Experimental results

compound	zone-centre TO phonon (lab-measured) [cm⁻¹]
NaF (film, 298 K)	246.5
C (Fd-3m, diamond, T2g, degenerate with LO)	1332